How wide is the energy gap in Mn2O3? It's 0.45 eV. How wide is the energy gap in Pr0.5Sr0.5MnO3? It's 0.3 eV.